{"formula": "Fe61Al39 (Pm-3m, B2, for Fe)", "source": "measured", "activation energy of diffusion [eV]": 2.76}
{"formula": "Cu (at 0.75-0.99 of melting point, for Ni)", "source": "measured", "activation energy of diffusion [eV]": 2.46}
{"formula": "NaCl (vacancy pair contribution only, for Na)", "source": "measured", "activation energy of diffusion [eV]": 2.35}
{"formula": "AgI (for Ag, 653 to 828 K)", "source": "measured", "activation energy of diffusion [eV]": 0.16}
{"formula": "Pb (for Au)", "source": "measured", "activation energy of diffusion [eV]": 0.46}
{"formula": "Si (doubly negative vacancy component, for P)", "source": "measured", "activation energy of diffusion [eV]": 4.37}
{"formula": "Mn0.18Pt0.82 (Pm-3m, L1_2 (Cu3Au type), Pt-rich, structural vacancies, for Mn, 1023 to 1283 K)", "source": "measured", "activation energy of diffusion [eV]": 0.55}
{"formula": "SrO (for Sr, 1723 to 1873 K)", "source": "measured", "activation energy of diffusion [eV]": 4.61}
{"formula": "V (Im-3m, bcc, for O)", "source": "measured", "activation energy of diffusion [eV]": 1.2955}
{"formula": "TaH0.75 (β, above -30 C, for H)", "source": "measured", "activation energy of diffusion [eV]": 0.25}
{"formula": "CdO (for O, 913 to 1093 K)", "source": "measured", "activation energy of diffusion [eV]": 4.04}
{"formula": "Si (intrinsic Si, doubly negative vacancy component, for P)", "source": "measured", "activation energy of diffusion [eV]": 4.37}
{"formula": "SiO2 (amorphous, fused silica, for H2O)", "source": "measured", "activation energy of diffusion [eV]": 0.8}
{"formula": "K0.27Na0.73AlSi3O8 (alkali feldspar, in air, for Sr, along perpendicular to [001])", "source": "measured", "activation energy of diffusion [eV]": 3.8659}
{"formula": "Si (listed as H2, for H)", "source": "measured", "activation energy of diffusion [eV]": 0.48}
{"formula": "Si (amorphous, film, a-Si:H, 14.9 at.% H, n-type, 1e-3 PH3/SiH4 in gas, for H)", "source": "measured", "activation energy of diffusion [eV]": 1.45}
{"formula": "KBr (powder, for Tl, 449 to 483 K)", "source": "measured", "activation energy of diffusion [eV]": 1.36}
{"formula": "Ge (for As, 973 to 1063 K)", "source": "measured", "activation energy of diffusion [eV]": 2.51}
{"formula": "SiO2 (amorphous, film, high P2O5 vapour pressure, from phosphosilicate glass growth, for P)", "source": "measured", "activation energy of diffusion [eV]": 1.46}
{"formula": "Be (ceramic, ceramic Be, for Ni, 1173 to 1473 K)", "source": "measured", "activation energy of diffusion [eV]": 2.4284}
{"formula": "Pt (mono-vacancy contribution, from analysis of several experimental data sets, for Pt)", "source": "measured", "activation energy of diffusion [eV]": 2.64}
{"formula": "Ni (dilute solute, about 1% alloy diffusion couple, for W)", "source": "measured", "activation energy of diffusion [eV]": 3.3269}
{"formula": "Si0.65Ge0.35 (film, relaxed, for As, 1085 to 1323 K)", "source": "measured", "activation energy of diffusion [eV]": 3.68}
{"formula": "W (bcc, mean of literature values, for C)", "source": "measured", "activation energy of diffusion [eV]": 2}
{"formula": "Fe2.993O4 (Fd-3m, magnetite, inverse spinel, constant composition, migration enthalpy only, for Fe)", "source": "measured", "activation energy of diffusion [eV]": 2.39}
{"formula": "Cu (for T, 720 to 1200 K)", "source": "measured", "activation energy of diffusion [eV]": 0.378}
{"formula": "Fe (Im-3m, α, for C, 473 to 1073 K)", "source": "measured", "activation energy of diffusion [eV]": 0.91499}
{"formula": "Se (amorphous, for Se)", "source": "measured", "activation energy of diffusion [eV]": 0.14}
{"formula": "Fe (Fm-3m, fcc, for Ni)", "source": "measured", "activation energy of diffusion [eV]": 2.862}
{"formula": "V (α, for H, 163 to 403 K)", "source": "measured", "activation energy of diffusion [eV]": 0.059}
{"formula": "PbTe (p-type, for Sn, 773 to 1073 K)", "source": "measured", "activation energy of diffusion [eV]": 1.56}
{"formula": "Al (for Cu)", "source": "measured", "activation energy of diffusion [eV]": 1.4137}